Reported measurements

By experiment, one obtains for Ag2Hg3 (moschellandsbergite, 100 g load) a Vickers hardness of 153 kgf/mm². Measurements on Fe0.9869Rh0.0131 (77 K) yield a Vickers hardness of 228 kgf/mm². Measurements on Au (673 K) yield a Vickers hardness of 16 kgf/mm². By experiment, one obtains for Dy (polycrystal, as-cast, 298 K) a Vickers hardness of 55 kgf/mm².